Values from experiment

By experiment, one obtains for Ag (polycrystal, air annealed at 650 C) a Vickers hardness of 27 kgf/mm².

Measurements on WC (hexagonal) yield a Vickers hardness of 1800 kgf/mm².